Reported measurements

Task: give the experimental result for Ca2SiO4 (α').
Answer: unit cell a = 11.18 Å, b = 18.95 Å, c = 6.84 Å

Task: give the experimental result for Zn0.89Cd0.11Se0.61Te0.39 (film, epitaxial layer, 298 K).
Answer: unit cell a = 5.865 Å

Task: give the experimental result for Al2O3 (R-3c, corundum, 1253 K).
Answer: unit cell a = 4.794 Å, c = 13.082 Å

Task: give the experimental result for Rb0.33MnO2 ((2,4) tunnel structure).
Answer: unit cell a = 14.191 Å, b = 2.851 Å, c = 24.343 Å

Q: What unit cell has been measured for Sm3S2Cl(SiS4) (hexagonal)?
A: a = 9.936 Å, c = 5.718 Å.

Q: What unit cell has been measured for Na8Al8Si28O72(H2O)26 (barrerite)?
A: a = 13.64 Å, b = 18.2 Å, c = 17.84 Å.

Task: give the experimental result for TiTe2 (hexagonal).
Answer: unit cell a = 3.782 Å, c = 6.552 Å

Q: What unit cell has been measured for HoP (Fm-3m, NaCl type)?
A: a = 5.626 Å.

Q: What unit cell has been measured for Cs2NaBi(NO2)6 (J2_1 or related structure)?
A: a = 11.15 Å.

Q: What unit cell has been measured for Ag3Pb2Sb3S8 (diaphorite, monoclinic, alternative axis setting)?
A: a = 15.86 Å.

Task: give the experimental result for LiBH4 (orthorhombic).
Answer: unit cell a = 6.834 Å, b = 4.449 Å

Q: What unit cell has been measured for Zn5(OH)8.7Br1.3 (zinc hydroxybromide IV, green cobalt hydroxybromide type, disordered interlayer)?
A: a = 3.15 Å.

Q: What unit cell has been measured for VO (NaCl type, defect or distorted structure, 1073 K)?
A: a = 4.062 Å.

Q: What unit cell has been measured for La9.67Si4.5Al1.5O25.75 (P-3, ceramic, apatite, 298 K)?
A: a = 9.733 Å, c = 7.235 Å.

Task: give the experimental result for Ga6Sm (P4/nbm, Ga6Pu type).
Answer: unit cell a = 5.963 Å, c = 7.608 Å

Task: give the experimental result for CsBF4 (barite type).
Answer: unit cell a = 9.67 Å, b = 5.88 Å, c = 7.64 Å